Values from experiment

[lab-measured] Ni1.8In (P63/mmc, NiAs type): unit cell = a = 4.18 Å, c = 5.15 Å
[lab-measured] YbB6 (cubic): unit cell = a = 4.146 Å
[lab-measured] Bi6Zn2Ta4O21 (β, low-temperature phase (L-BZT)): unit cell = a = 13.15 Å, b = 7.59 Å, c = 12.13 Å
[lab-measured] LiTa3O8 (L (low-temperature)): unit cell = a = 7.41 Å, b = 5.1 Å, c = 15.12 Å
[lab-measured] Hg3In2Te6 (F-43m, sphalerite type, high-temperature modification, disordered): unit cell = a = 6.289 Å
[lab-measured] Ag2Te (β, cubic): unit cell = a = 6.58 Å
[lab-measured] CeGa2 (P6/mmm, AlB2 type): unit cell = a = 4.32 Å, c = 4.34 Å
[lab-measured] (Cu0.75Mo0.25)Sr2YCu2O7 (P4/mmm, O7+delta): unit cell = a = 3.815 Å, c = 11.5 Å
[lab-measured] CaCO3 (aragonite): unit cell = a = 4.95 Å, b = 7.96 Å, c = 5.73 Å
[lab-measured] C60 (film, fcc fullerene, approximate, from (111) peak, [111]-oriented epitaxial film on GaAs): unit cell = a = 14.1 Å
[lab-measured] Li1.25Ga0.25Mn1.5O4 (spinel): unit cell = a = 8.19 Å
[lab-measured] Mn2Nd(AsO4)(OH)4 (retzian-(Nd), natural, Nd partly replaced by Ce, La, Pr): unit cell = a = 5.69 Å, b = 12.12 Å, c = 4.874 Å
[lab-measured] Ba7Nb3.96Mo1.04O20.02 (P-3m1, powder, 7H polytype, hydrated, 298 K): unit cell = a = 5.864 Å, c = 16.539 Å
[lab-measured] K3Mn2Cl7 (I4/mmm, powder, K3Mn2Cl7 type, tetragonal): unit cell = a = 5.027 Å, c = 25.325 Å
[lab-measured] TaC (Fm-3m, rock-salt): unit cell = a = 4.44 Å
[lab-measured] K2PbCu4O2(SO4)4 (eleomelanite): unit cell = a = 9.399 Å, b = 4.891 Å, c = 18.229 Å